In the laboratory, KMnF3 shows a Curie-Weiss temperature of -142 K.
According to lab measurements, LuFe4Al8 (I4/mmm, ThMn12 type) has a Curie-Weiss temperature of 79 K.
According to lab measurements, Ce0.8Pr0.2Al2 has a Curie-Weiss temperature of -17 K.
According to lab measurements, LaMn2Ge2 has a Curie-Weiss temperature of 270 K.
According to lab measurements, HoRhSi (Pnma, TiNiSi type) has a Curie-Weiss temperature of 10 K.
In the laboratory, Yb0.9Ir4Sb10.2Sn1.8 (Im-3, filled skutterudite, low-temperature fit) shows a Curie-Weiss temperature of -6.9 K.
In the laboratory, CsCoF3 (R-3m) shows a Curie-Weiss temperature of -62 K.
In the laboratory, YbNi3Al9 (R32, ErNi3Al9 type, Curie-Weiss fit above 80 K, along a) shows a Curie-Weiss temperature of -12 K.
According to lab measurements, NaO2 (Fm-3m, I (NaCl type, disordered), Curie-Weiss fit in phase I) has a Curie-Weiss temperature of -31 K.
According to lab measurements, Mn0.25NbS2 (fit below 650-700 K) has a Curie-Weiss temperature of 119 K.
In the laboratory, HoP (Fm-3m, NaCl type) shows a Curie-Weiss temperature of 6 K.
In the laboratory, Cs2MnF5 shows a Curie-Weiss temperature of -345 K.